Measurements on Al2O3 (ceramic, 99.9% pure, translucent) yield a Young's modulus of 393 GPa.
By experiment, one obtains for SiC (P63mc, 4H, along [1-100]) a Young's modulus of 503 GPa.
Measurements on Cu50Zr50 (amorphous, 293 K) yield a Young's modulus of 85.3 GPa.
Measurements on U yield a Young's modulus of 200 GPa.
Measurements on Mo2BC (Cmcm, orthorhombic) yield a Young's modulus of 460 GPa.
By experiment, one obtains for B4C (whisker) a Young's modulus of 492 GPa.
Measurements on ThO2 (thorianite, 1473 K) yield a Young's modulus of 207 GPa.
Measurements on Re (hcp, 294 K) yield a Young's modulus of 455 GPa.
By experiment, one obtains for AlN (ceramic) a Young's modulus of 320 GPa.
Measurements on Fe (polycrystal) yield a Young's modulus of 209.72 GPa.
By experiment, one obtains for SiC (ceramic, hot-pressed, under 1% porosity) a Young's modulus of 430 GPa.
By experiment, one obtains for Ti (polycrystal, commercially pure, sintered, about 2% porosity) a Young's modulus of 101.2 GPa.
Measurements on W (1773 K) yield a Young's modulus of 333 GPa.
By experiment, one obtains for Gd3Ga5O12 (Nd-doped) a Young's modulus of 220 GPa.
Measurements on ZrBe13 (ceramic, 298 K) yield a Young's modulus of 324 GPa.
Measurements on Sr (Fm-3m, FCC, 298 K) yield a Young's modulus of 17.2 GPa.